Laboratory data

- Ni0.2Ag0.8 (film, electrodeposited, supersaturated solid solution): microindentation hardness (measured) 200 kgf/mm²
- TiSi (Pmmm): microindentation hardness (measured) 1039 kgf/mm²
- WSi2 (I4/mmm, tetragonal): microindentation hardness (measured) 1090 kgf/mm²
- GaAs: microindentation hardness (measured) 700 kgf/mm²
- ThC (50-100 g load): microindentation hardness (measured) 850 kgf/mm²
- Mo2C (120 g load): microindentation hardness (measured) 1800 kgf/mm²
- ZrC: microindentation hardness (measured) 2930 kgf/mm²
- InSb: microindentation hardness (measured) 220 kgf/mm²
- ZrC (polycrystal, 100 g load, pyrolytic deposit, composition ZrC0.96-0.97N0.01-0.02): microindentation hardness (measured) 2700 kgf/mm²
- LiF (bulk value, large indentation depth): microindentation hardness (measured) 100 kgf/mm²
- Au (film, electrodeposited from neutral bath, 25 g load): microindentation hardness (measured) 30 kgf/mm²
- In0.205Ga0.795As (load 20 g, extrapolated to crack-free impressions): microindentation hardness (measured) 754.2 kgf/mm²
- CaAl2O4: microindentation hardness (measured) 930 kgf/mm²
- ZrN (cubic): microindentation hardness (measured) 1570 kgf/mm²
- Cu0.71Zn0.29 (film, α (fcc), fine-grained electrodeposit from cyanide bath, approximate value): microindentation hardness (measured) 250 kgf/mm²
- TaB (rhombic): microindentation hardness (measured) 3130 kgf/mm²
- UN (cubic): microindentation hardness (measured) 455 kgf/mm²
- Bi2S3 (bismuthinite, natural mineral, mean value): microindentation hardness (measured) 107 kgf/mm²
- NiSi2 (Fm-3m, fluorite type, 50 g load): microindentation hardness (measured) 1019 kgf/mm²
- TiC0.89 (load 50 g): microindentation hardness (measured) 2950 kgf/mm²
- Ta3B4 (rhombic): microindentation hardness (measured) 3350 kgf/mm²
- Cu3Au (ordered, 20 g load, 30 s dwell, 653 K): microindentation hardness (measured) 94.2 kgf/mm²
- LaGe: microindentation hardness (measured) 520 kgf/mm²
- VSi2 (P6222, CrSi2 type, 100 g load): microindentation hardness (measured) 1090 kgf/mm²
- W (film, evaporated thick deposit, deposited at 600 C, 298 K): microindentation hardness (measured) 720 kgf/mm²
- TaSi2 (hexagonal): microindentation hardness (measured) 1560 kgf/mm²
- In4SbTe3 (Fm-3m, polycrystal, rock-salt): microindentation hardness (measured) 124 kgf/mm²
- Bi0.212Sb0.788 (polycrystal, solid-solution grain in air-cooled alloy, composition from hardness calibration curve, 298 K): microindentation hardness (measured) 87.5 kgf/mm²
- Hf (iodide-refined bar, from chips, average): microindentation hardness (measured) 213 kgf/mm²
- Zr0.92Gd0.16O2.08 (tetragonal, load 200 g, along [100]): microindentation hardness (measured) 1602 kgf/mm²
- CoB2 (load 50 g): microindentation hardness (measured) 2575 kgf/mm²
- Al0.9931Si0.0069 (polycrystal, solid-solution grain in air-cooled alloy, composition from hardness calibration curve, 298 K): microindentation hardness (measured) 34 kgf/mm²